## Ni0.98Co0.02Fe2O4
Measured results
saturation magnetostriction: -26 10⁻⁶

## Ni0.49Fe0.51 (approximate composition, typical value, along [111])
Measured results
saturation magnetostriction: 27 10⁻⁶

## Co0.6Fe0.4 (polycrystal, composition in %, 298 K)
Measured results
saturation magnetostriction: 68 10⁻⁶

## Ni0.96Co0.04 (polycrystal, 298 K)
Measured results
saturation magnetostriction: -31 10⁻⁶

## Fe3Al (along [100], 298 K)
Measured results
saturation magnetostriction: 42 10⁻⁶

## Mn0.84Fe2.14O4 (along [100], 298 K)
Measured results
saturation magnetostriction: -13.9 10⁻⁶

## Fe0.513Co0.487 (along [111])
Measured results
saturation magnetostriction: 31 10⁻⁶

## Fe81.6Ga18.4 (polycrystal, strongly eta-textured rod, magnetic-field-annealed, strain from demagnetised state, zero stress, along rod axis)
Measured results
saturation magnetostriction: 286 10⁻⁶

## TbZn (Pm-3m, CsCl type, along [100], 77 K)
Measured results
saturation magnetostriction: 5400 10⁻⁶

## Eu3Fe5O12 (along [111], 298 K)
Measured results
saturation magnetostriction: 2 10⁻⁶

## Co0.8Fe2.2O4 (cubic, along [111])
Measured results
saturation magnetostriction: 120 10⁻⁶

## Sm3Fe5O12 (garnet, along [100], 298 K)
Measured results
saturation magnetostriction: 21 10⁻⁶

## CoFe2O4 (Fd-3m, spinel)
Measured results
saturation magnetostriction: -212 10⁻⁶

## Fe3O4 (polycrystal, spinel, 298 K)
Measured results
saturation magnetostriction: 40 10⁻⁶

## Fe0.984Ti0.016 (along [100], 293 K)
Measured results
saturation magnetostriction: 18 10⁻⁶

## Co0.599Ni0.401 (polycrystal)
Measured results
saturation magnetostriction: 31 10⁻⁶

## Mn0.85Fe2.15O4 (along [111], 173 K)
Measured results
saturation magnetostriction: 32 10⁻⁶

## Fe (along [111], 298 K)
Measured results
saturation magnetostriction: -20.7 10⁻⁶

## MgFe2O4 (spinel, along [111])
Measured results
saturation magnetostriction: 2 10⁻⁶

## Li0.56Ti0.10Fe2.35O4 (spinel, along [111])
Measured results
saturation magnetostriction: 4.3 10⁻⁶

## Fe3Al (13 wt% Al)
Measured results
saturation magnetostriction: 37 10⁻⁶

## Co0.6Fe0.4 (300 K)
Measured results
saturation magnetostriction: 68 10⁻⁶

## Fe76Ti4P13C7 (amorphous, melt-quenched ribbon, 298 K)
Measured results
saturation magnetostriction: 29.4 10⁻⁶

## Fe40Ni38Mo4B18 (amorphous)
Measured results
saturation magnetostriction: 12 10⁻⁶

## Tb3Fe5O12 (along [111], 4.2 K)
Measured results
saturation magnetostriction: 2175 10⁻⁶

## Fe0.83Ga0.17 (Im-3m, polycrystal, A2, 298 K)
Measured results
saturation magnetostriction: 75 10⁻⁶

## Ni0.78Fe0.22 (approximate composition, typical value, along [100])
Measured results
saturation magnetostriction: 12 10⁻⁶

## Fe65Co19Ga16 (along [111])
Measured results
saturation magnetostriction: 40 10⁻⁶

## CoFe2O4 (spinel, along [100], 298 K)
Measured results
saturation magnetostriction: -670 10⁻⁶

## Fe (relative to demagnetized state, along [111])
Measured results
saturation magnetostriction: -12.9 10⁻⁶

## Ni (approximate value)
Measured results
saturation magnetostriction: -40 10⁻⁶

## MnFe2O4 (spinel, along [111])
Measured results
saturation magnetostriction: 4.5 10⁻⁶